Values from experiment

[measured] CdS (P63mc, wurtzite, adiabatic, 300 K): elastic constant C33 = 91.83 GPa
[measured] CdGeAs2: elastic constant C33 = 86.6 GPa
[measured] FeCl3C13.6 (stage 2 graphite intercalation compound, HOPG-based, c-axis oriented): elastic constant C33 = 31 GPa
[measured] AgI (β, constant electric field, 298 K): elastic constant C33 = 35.4 GPa
[measured] Mg0.84Fe0.16SiO3 (orthorhombic): elastic constant C33 = 206 GPa
[measured] ZnS (hexagonal (6mm)): elastic constant C33 = 127.6 GPa